Measured properties

Task: give the experimental result for I (3s, for I).
Answer: core-level binding energy 1072 eV

Q: What core-level binding energy has been measured for Te (4s, for Te)?
A: 169.8 eV.

Q: What core-level binding energy has been measured for FeS2 (Pa-3, pyrite, 2p3/2, C 1s at 284.6 eV, for Fe, 298 K)?
A: 706.7 eV.

Task: give the experimental result for Co (film, 2p3/2, sputter-cleaned, Au 4f7/2 at 84 eV, for Co).
Answer: core-level binding energy 778 eV

Q: What core-level binding energy has been measured for CoF2 (2p3/2, for Co)?
A: 783 eV.

Q: What core-level binding energy has been measured for Sm (3d3/2, for Sm)?
A: 1107 eV.

Task: give the experimental result for Ce (4p1/2, for Ce).
Answer: core-level binding energy 223.2 eV

Q: What core-level binding energy has been measured for La (3d5/2, for La)?
A: 836 eV.

Task: give the experimental result for Cu2ZnSnS4 (film, 2p1/2; pulsed laser deposited, annealed, for Cu).
Answer: core-level binding energy 953 eV

Q: What core-level binding energy has been measured for Co (M2,3, for Co)?
A: 60 eV.

Task: give the experimental result for Cd(OH)2 (3d5/2, for Cd).
Answer: core-level binding energy 405.1 eV

Q: What core-level binding energy has been measured for Ni0.94Mo0.06 ((110) face, fcc, 2p3/2, for Ni)?
A: 852.8 eV.

Q: What core-level binding energy has been measured for Fe0.35Co0.35Ge0.30 (amorphous, film, 2p3/2, Co0 component, for Co)?
A: 778.2 eV.

Task: give the experimental result for CaF2 (Fm-3m, fluorite, 2p1/2, untreated mineral surface, for Ca).
Answer: core-level binding energy 351.25 eV

Q: What core-level binding energy has been measured for K2Pt(CN)4Br2 (3d5/2, for Br)?
A: 69.23 eV.

Task: give the experimental result for BaTiO3 (5p1/2, O 1s set at 531.0 eV, for Ba).
Answer: core-level binding energy 16.7 eV

Task: give the experimental result for MgO (1s, literature value used as charge reference, for O).
Answer: core-level binding energy 531 eV

Q: What core-level binding energy has been measured for PtO (4f7/2, for Pt)?
A: 72.3 eV.

Task: give the experimental result for LiNi0.79Co0.1Mn0.1Cr0.01O2 (2p3/2, fitted Ni2+ component, C 1s = 284.6 eV, for Ni).
Answer: core-level binding energy 853.9 eV

Task: give the experimental result for Li (K, for Li).
Answer: core-level binding energy 55 eV

Task: give the experimental result for Ag0.91Au0.09 (4d3/2, for Au).
Answer: core-level binding energy 353 eV

Task: give the experimental result for Mo (N2 edge (4p1/2), for Mo).
Answer: core-level binding energy 37.6 eV

Q: What core-level binding energy has been measured for U (4f5/2, for U)?
A: 388 eV.

Q: What core-level binding energy has been measured for Pd0.574Ag0.426 (3d3/2, for Pd)?
A: 340.1 eV.

Q: What core-level binding energy has been measured for Cu (2p1/2, for Cu)?
A: 952.35 eV.

Task: give the experimental result for NaF (2p, relative to vacuum level, for Na).
Answer: core-level binding energy 34.6 eV

Q: What core-level binding energy has been measured for BaF2 (Fm-3m, fluorite, 1s, charging and energy reference uncertain, for F)?
A: 693.2 eV.

Task: give the experimental result for In0.44Sn0.03O0.53 (film, O 1s, component from O bound to In, sputter-cleaned, for O).
Answer: core-level binding energy 530 eV

Q: What core-level binding energy has been measured for Cd (3s, for Cd)?
A: 771.5 eV.

Task: give the experimental result for In (4p3/2, for In).
Answer: core-level binding energy 73.5 eV

Q: What core-level binding energy has been measured for Os (4f5/2, for Os)?
A: 54 eV.

Task: give the experimental result for Th (4f7/2, approximate, for Th).
Answer: core-level binding energy 333 eV